Experimental results

Experiments find that (Bi0.51Na0.49)(Sc0.02Ti0.98)O3 (ceramic) has a piezoelectric coefficient d33 of 75 pC/N.
Experiments find that Na0.376Bi0.376Ba0.048Sr0.2TiO3 (ceramic) has a piezoelectric coefficient d33 of 32 pC/N.